In the laboratory, Si (Fd-3m, diamond, 300 K) shows a linear thermal expansion coefficient of 2.44 10⁻⁶/K.